| composition | magnetic anisotropy constant [MJ/m³], measured |
|---|---|
| Mn1.55Fe1.45O4 (290 K) | -0.002 |
| Sm2Fe17N3 (slightly nitrogen-deficient, N3-delta, 453 K) | 5.8 |
| Ni0.8Fe2.2O4 (cubic ferrite, 293 K) | -0.0039 |
| Fe0.35Ni0.65 (473 K) | 0.0012 |
| Fe0.946Si0.054 (K1, 2.8% Si taken as weight percent) | 0.038 |
| YFeO3 (uniaxial constant Ku) | 0.043 |
| Li0.5Fe2.5O4 (spinel, K1, 77 K) | -0.0127 |
| Y3Fe5O12 (K1, doped with 1.0 wt% Ru and 0.48 wt% Zn, 77 K) | 0.082 |
| BaFe12O19 (K1, hexagonal ferrite, 298 K) | 0.33 |
| Ni (typical value, 298 K) | -0.0048 |
| Fe3O4 (spinel) | -0.0107 |
| Bi3Fe5O12 (film, garnet, cubic K1, epitaxial (111) film on NGSGG) | -0.000714 |